Reported measurements

composition & method & activation energy of diffusion [eV] \\
\hline
Ni (for D, 670 to 1280 K) & experiment & 0.401 \\
Fe (Im-3m, ferrite, 0.7-3.0 at% Ti, for Ti, 1348 to 1498 K) & experiment & 2.5703 \\
Li (for Li) & experiment & 0.58498 \\
Tl2Se (polycrystal, for Tl, 423 to 573 K) & experiment & 0.61 \\